Measured properties

compound, source, band gap [eV]
Ta2O5 (crystalline), experimental, 3.85